Experimental results

| compound | effective paramagnetic moment [μB], experimental |
|---|---|
| Fe0.076Au0.924 (spin-glass alloy, clusters may enhance moment, for Fe) | 7.1 |
| Ni2MnIn (Fm-3m, L2_1, per formula unit, one Mn, for Mn) | 5.14 |
| K2UF6 (for U) | 3.45 |
| MnOOH (γ (manganite), for Mn) | 4.9 |
| Fe5Si3 (P63/mcm, Mn5Si3 type, for Fe) | 2.4 |
| Nd (apparent moment at ordinary temperatures, for Nd) | 3.33 |
| Er (paramagnetic state, for Er, 298 K) | 9.9 |
| DyAlO3 (powder, Curie-Weiss fit below 310 K, for Dy) | 10.18 |
| UGe2 (orthorhombic, Curie-Weiss fit above 450 K, for U, along [001], 450 to 800 K) | 3.4 |
| Dy0.2Ho0.8Al2 (average per rare-earth atom) | 10.6 |
| FeSO4(H2O)7 (for Fe) | 5.22 |
| Ce (metal, for Ce) | 2.51 |
| Ni (fcc, from Curie constant, for Ni) | 1.57 |
| FeNb3S6 (P6322, for Fe) | 4.93 |
| Fe (δ, for Fe) | 3.15 |
| K3MoF6 (cubic, for Mo, 298 K) | 3.2 |
| Sm (α (rhombohedral), for Sm, 298 K) | 1.74 |
| Tb2O3 (C, for Tb) | 9.5 |
| Fe2(SO4)3(H2O)9 (coquimbite, single-temperature value near room temperature, for Fe) | 5.87 |
| TmH2 (apparent moment at ordinary temperatures, for Tm) | 7.6 |
| VCl2 (value at the stated temperature, for V, 300 K) | 2.41 |
| ErP (above 4 K, for Er) | 9.3 |
| La(Ni0.925Al0.075)13 (for Ni) | 1.36 |
| DyAg2In (Fm-3m, L2_1 (Heusler), for Dy) | 10.33 |